Measured properties

| composition | exciton binding energy [eV], lab-measured |
|---|---|
| Cu2O (blue exciton series, Rydberg from n=1 and 2 lines) | 0.0515 |
| Kr (solid, depends on the exciton model applied) | 1.53 |
| ZnO (P63mc, wurtzite, A exciton) | 0.059 |
| CuAl0.3Ga0.7Se2 (A exciton, 10 K) | 0.027 |